Values from experiment

In the laboratory, HfS2 (P-3m1) shows a density of 6.03 g/cm³.
According to lab measurements, Be2(OH)BO3 (hambergite) has a density of 2.347 g/cm³.
In the laboratory, CaV6O16(H2O)9 (hewettite) shows a density of 2.62 g/cm³.
According to lab measurements, Pb9Sb22S42 (zinkenite, hexagonal, calculated from X-ray cell) has a density of 5.282 g/cm³.